AgTh₂ has a band gap of 0 eV. It is a metal.

Thorium(IV) phosphide is a narrow-gap material. Its band gap is 0.43 eV.